Reported measurements

## Cu (film, at 1500 nm, freshly evaporated)
Measured results
reflectance: 98.5 %